CeFe2Al10 is a narrow-gap material. Its energy gap is 0.06 eV. Iron diarsenide possesses an energy gap of 0.2 eV.